Measured properties

As measured, Rb2PbO3 (Pnma, shortest of several Pb-O distances, for Pb-O) is found to have a bond length of 2.1 Å. SrAlSi4N7 (Pna21, shortest Sr-N distance, Sr1 site, for Sr-N) was studied experimentally, and its bond length equals 2.5 Å. CdSe (P63mc, wurtzite, to the one neighbour along the axis, for Cd-Se, along c) was studied experimentally, and its bond length equals 2.6 Å. AsO2 (As(V), tetrahedral, bridging O, for As-O) was studied experimentally, and its bond length equals 1.7 Å.